{"formula": "Ba8.00Ga15.85Cu0.033Sn30.08 (I-43m, type-VIII clathrate, 300 K)", "source": "experimental", "unit cell": "a = 11.585 Å"}